compound, source, superconducting temperature [K]
La1.8Sr0.2CuO4, lab-measured, 37
"(Nb0.2Mo0.3W0.3Re0.1Ru0.1)5Si3 (I4/mcm, W5Si3 type)", lab-measured, 3.2
Nb0.75W0.25, lab-measured, 3.6
IrSiZr (C37 (Co2Si type)), lab-measured, 2.04
MnU6 (D2c), lab-measured, 2.32
"Bi2Sr2CaCu2O8.135 (film, 1.4e+21 carriers per cm³, underdoped; oxygen content inferred from Tc)", lab-measured, 84.5
DyMo6S8 (Chevrel phase), lab-measured, 2
MoIr (orthorhombic), lab-measured, 8.8
"Sc3Ir4Sn13 (Pr3Rh4Sn13 type, cP40)", lab-measured, 1.1
Bi2Sr2Dy1.64Ce0.36Cu2O10 (P4/nmm), lab-measured, 27
"YBa2Cu3O7 (film, sputtered film on MgO, oxygen content not measured)", lab-measured, 88
"Nb3Ge (Pm-3n, film, A15, sputtered, approximate, order and stoichiometry uncharacterised)", lab-measured, 23
EuFe2(As0.7P0.3)2, lab-measured, 26
Zn, lab-measured, 0.86
"Mo0.8Re0.2 (Im-3m, bcc)", lab-measured, 8.5
"InSb (Fm-3m, NaCl type, high-pressure phase at 1 bar, made from amorphous InSb at 15 kbar)", lab-measured, 3.4
Sb2Tl7, lab-measured, 5.5
Nb (bulk), lab-measured, 9.25
PbMo6S7 (rhombohedral Chevrel phase), lab-measured, 12
"Mo0.25Ru0.75 (P63/mmc, A3)", lab-measured, 2.6
"Ti0.75Mo0.25 (β, resistive value, higher than calorimetric; axis intercept of Al-addition curve)", lab-measured, 4.2
SrTiO3 (one of two samples), lab-measured, 0.43
"Tl2Ba2CaCu2O8 (oxygen excess delta, optimum Tc)", lab-measured, 119
"Tl2Ca2Ba2Cu3O10 (powder, aligned powder, prepared at 850 C in 1 atm O2)", lab-measured, 122.8
"NbC0.3N0.7 (Fm-3m, B1 (NaCl), approximate value)", lab-measured, 18
"CMo0.8Ta0.2 (Fm-3m, B1)", lab-measured, 8.7
YBa2Cu3O6.5 (underdoped), lab-measured, 49
"BaFe1.9Ni0.1As2 (optimally doped, approximate)", lab-measured, 20
"SrTiO3 (perovskite, oxygen-deficient, SrTiO3-δ)", lab-measured, 0.55
Bi2Sr2CaCu2O8 (ceramic), lab-measured, 90
Tc, lab-measured, 7.46
"Nb3Al (Pm-3n, Cr3Si type, annealed)", lab-measured, 17.1